Reported measurements

Measurements on Eu2FeSbO7 (Fd-3m, powder, pyrochlore, relative to alpha-Fe, for Fe, 298 K) yield an isomer shift of 0.38 mm/s.